When C (Fd-3m, diamond, natural diamond) is measured, the Knoop hardness is 90 GPa. Researchers measured TiB2 (ceramic, hot pressed, typical value) and found that its Knoop hardness is 26 GPa. Researchers measured VN (cubic) and found that its Knoop hardness is 14 GPa. Researchers measured Si (surface given oxidising treatment, oxide film present) and found that its Knoop hardness is 11 GPa. When SiC (ceramic, 2000 g load, mixed 4H/6H, powder with 1.69 wt% O) is measured, the Knoop hardness is 21 GPa. When SiC (ceramic, commercial dense grade, nil apparent porosity) is measured, the Knoop hardness is 28 GPa. Researchers measured MgAl2O4 (Fd-3m, ceramic, spinel) and found that its Knoop hardness is 15 GPa. When C (Fd-3m, diamond, maximum over indenter orientations and crystal faces) is measured, the Knoop hardness is 96 GPa.